Experimental results

- BaTbO3 (Pnma, perovskite, G-type order, for Tb): ordered moment (lab-measured) 6.6 μB
- Nb2Mn4O9 (P-3c1, trigonal, for Mn, 4.2 K): ordered moment (lab-measured) 5 μB